Laboratory data

Task: give the experimental result for CeOFeAs (ordering of Ce 4f moments, zero field; Fe spin-density wave sets in at much higher temperature, for Ce).
Answer: Néel temperature 3.7 K

Q: What Néel temperature has been measured for FeOCl (polycrystal)?
A: 92 K.

Task: give the experimental result for RbFeF4.
Answer: Néel temperature 133.8 K

Q: What Néel temperature has been measured for SmFeO3 (orthorhombic, Fe sublattice ordering, hydrothermal sample)?
A: 676 K.

Task: give the experimental result for LaOFeAs (approximate, spin density wave).
Answer: Néel temperature 140 K

Q: What Néel temperature has been measured for Tb (paramagnetic to helimagnetic transition)?
A: 230 K.

Task: give the experimental result for TbNiSn (Pnma, zero field).
Answer: Néel temperature 18.5 K

Q: What Néel temperature has been measured for LaFeO3 (Pnma, orthorhombic perovskite)?
A: 740 K.

Q: What Néel temperature has been measured for CeOs2Al10?
A: 28.7 K.

Task: give the experimental result for CaCo2P2 (I4/mmm, powder, ThCr2Si2 type, collapsed tetragonal, approximate, commensurate A-type order).
Answer: Néel temperature 80 K

Task: give the experimental result for CrAs (Pnma, MnP type, first-order transition, on cooling).
Answer: Néel temperature 265 K

Task: give the experimental result for FeCl2(H2O)4 (approximate value).
Answer: Néel temperature 1 K